formula, source, breakdown field [MV/cm]
"TiO2 (I41/amd, film, anatase, approximate; Pt-gated MOS capacitor on Si, accumulation bias, thin interfacial SiO2 present)", measured, 3.2
"SiO2 (amorphous, film, CVD from SiH4 + O2 at 450 C, contains H, less dense)", measured, 8
"ZrO2 (ceramic, tetragonal)", measured, 0.09
"Ga2O3 (C2/m, β)", measured, 5.7
La2O3 (film), measured, 3.2
"NaBr (rms optical field, 30 ps laser pulses, bulk)", measured, 5.7
"Al2O3 (ceramic, 99.5% alumina, AC at 60 Hz)", measured, 0.087
"SiC (3C, doping concentration 1e17 cm-3)", measured, 1.8